Values from experiment

| composition | cohesive energy [kJ/mol], lab-measured |
|---|---|
| Si (standard enthalpy of atomisation, not 0 K, 298 K) | 450 |
| Li (298 K) | 163 |
| Cs (enthalpy of formation of monatomic gas at 298 K, 298 K) | 77 |
| Ag (ccp, atomization enthalpy at 298.15 K, not 0 K, 298.15 K) | 285 |
| Er (enthalpy of atomisation at 298 K, 298 K) | 315 |
| Tl (sublimation enthalpy) | 180 |
| La (standard enthalpy of atomisation at 298.15 K, 298 K) | 429 |
| Cu (enthalpy of atomisation) | 338 |